Table 8. Energy gap of some solids
Material	Eg (eV)
PuPt₃	0
CaPtAs	0